{"formula": "InP (77 K)", "source": "measured", "electron mobility [cm²/(V s)]": 132000}